Measurements on BeAl2O4 (273 to 373 K) yield a heat capacity of 25 cal/(mol K).
Measurements on Ag (cold-rolled, 273 K) yield a heat capacity of 6 cal/(mol K).